formula, source, superconducting temperature [K]
"Nb3Ge (Pm-3n, A15, onset of smeared transition, chemical-vapor-deposited, metastable)", lab-measured, 21.2
In0.17Tl0.83, lab-measured, 3.19
UBe13 (ambient pressure), lab-measured, 0.9
V3Os, lab-measured, 5.15
"NbTc3 (I-43m, A12)", lab-measured, 10.5
PbZr3, lab-measured, 0.76
"TlBa2Ca4Cu5O13 (1245, ideal formula)", lab-measured, 110
"NbN (Fm-3m, B1 (NaCl), maximum reported, may be off-stoichiometric)", lab-measured, 17.3
"Hf12.5Ta12.5W12.5Pt12.5Re50 (I-43m, α-Mn type)", lab-measured, 2.4
"Rb2KC60 (fcc, diamagnetic onset)", lab-measured, 27
"Ti0.225Zr0.225Nb0.225Ta0.225W0.1 (Im-3m, film, bcc)", lab-measured, 6.2
"Ir2Lu (Fd-3m, C15)", lab-measured, 2.47
"As0.50Ni0.06Pd0.44 (Pa-3, C2)", lab-measured, 1.39
Re2Sc (MgZn2 type), lab-measured, 4.2
"ZrB12 (Fm-3m, UB12 type)", lab-measured, 6
"La1.15Ba1.85Cu3O7.3 (La-123, approximate)", lab-measured, 60
Lu2Fe3Si5 (U2Mn3Si5 type), lab-measured, 6.8
Nb (zero magnetic field), lab-measured, 9.25
La1.85Ca0.15CuO4 (ceramic), lab-measured, 22
YBa2Cu3O7 (nominal parent formula), lab-measured, 92
"Y0.8Gd0.2Ba1.9Sr0.1Cu3O6.69 (ceramic, orthorhombic, sintered in air then oxygen, slow air cooling)", lab-measured, 86.5
"Ta0.335Nb0.335Hf0.11Zr0.11Ti0.11 (Im-3m, bcc, at 1 atm)", lab-measured, 7.7
"YBa2Cu3O7 (film, zero resistance, 400 nm thick c-axis film on SrTiO3)", lab-measured, 88.6
"Pd7P3 (complex, low-temperature)", lab-measured, 0.7